Experimental results

compound & method & defect level below the conduction band [meV] \\
\hline
ZnO (shallow donor, for Ga) & experiment & 55 \\
SiC (P63mc, film, 4H, donor, shallower of two N sites, extrapolated to zero doping, for N) & experiment & 70.9 \\
ZnSe (donor, Se site, for Cl) & experiment & 26.9 \\
GaP (donor, P site, for O, 2 K) & experiment & 897 \\